Reported measurements

compound & method & density [g/cm³] \\
\hline
Al2Si2O5(OH)4 (kaolinite, 298 K) & experiment & 2.6 \\
Mo2C (α, orthorhombic) & experiment & 8.9 \\
RhGe (orthorhombic) & experiment & 9.7 \\
Ag2S (alpha, 298 K) & experiment & 7.32 \\
MnO2 (pyrolusite (β)) & experiment & 5.234 \\
Ca2MgSi2O7 (P-421m, åkermanite) & experiment & 2.95 \\
Cr(NH3)6Cl3 & experiment & 1.59 \\
SiO2 (amorphous, approximate value, transparent fused silica) & experiment & 2.2 \\
Mg(BH4)2 (P42nm, δ) & experiment & 0.987 \\
Ag (specific gravity of mineral) & experiment & 10.5 \\
Te (rhombic (as listed), metallic) & experiment & 6.25 \\
LiSi (I41/a) & experiment & 1.852 \\
Pd82.4Si17.6 (amorphous) & experiment & 10.57 \\
Cu5As4O15(H2O)9 (lindackerite) & experiment & 3.2 \\
As2O3 (P21/c, claudetite) & experiment & 4.23 \\
Cu3SbS4 (I-42m, famatinite, 299 K) & experiment & 4.687 \\
K2Hg3Ge2S8 (orthorhombic, calculated from X-ray cell) & experiment & 4.674 \\
TlClO3 (298 K) & experiment & 5.5 \\
Na2Si4O9 (ertixiite, cubic) & experiment & 2.35 \\
CaO (lime, cubic) & experiment & 3.32 \\
Yb0.35Co4Sb12 (Im-3, skutterudite, theoretical full density) & experiment & 7.6 \\
Al2O3 (ceramic, sintered, 99.9% pure) & experiment & 4 \\
YbB6 & experiment & 5.54 \\
Lu2O3 (ceramic, cubic, Eu-doped) & experiment & 9.4 \\